Experimental results

## ZrO2 (cubic, Y2O3-stabilised, 4-20 wt% Y2O3)
Experimental results
elastic constant C12: 110 GPa

## Cr (Im-3m, bcc, adiabatic, 298 K)
Experimental results
elastic constant C12: 67.8 GPa

## Zr0.92Y0.16O2.08 (Fm-3m, cubic, ZrO2 with 8 mol% Y2O3)
Experimental results
elastic constant C12: 96 GPa

## Gd2(MoO4)3 (orthorhombic, point group mm2)
Experimental results
elastic constant C12: 12.8 GPa

## Nb (Im-3m, bcc)
Experimental results
elastic constant C12: 133.19 GPa

## Zn (hexagonal, 450 K)
Experimental results
elastic constant C12: 35.5 GPa

## Nb (cubic, 298 K)
Experimental results
elastic constant C12: 134 GPa

## GaAs (F-43m, zincblende)
Experimental results
elastic constant C12: 53.4 GPa